Reported measurements

[experimental] Ba2MnUO6 (cubic ordered perovskite, cubic or slightly distorted cubic): unit cell = a = 8.52 Å
[experimental] Ge (P41212, γ, tP12, metastable, recovered from above 12 GPa, 298 K): unit cell = a = 5.93 Å, c = 6.98 Å
[experimental] Nb2O5 (N, 298 K): unit cell = a = 28.51 Å, b = 3.83 Å, c = 17.48 Å
[experimental] Ir (Fm-3m, fcc, synthetic): unit cell = a = 3.84 Å
[experimental] ErGaMgO4 (R-3m, (1,1)-type): unit cell = a = 3.43 Å, c = 25.12 Å
[experimental] Ni2P (P-62m, Fe2P type, annealed at 850 C): unit cell = c = 3.38 Å
[experimental] Fe0.5Pd0.5Sb3 (skutterudite): unit cell = a = 9.21 Å
[experimental] H2 (Fm-3m, α, fcc, stable below 1.25 K): unit cell = a = 5.33 Å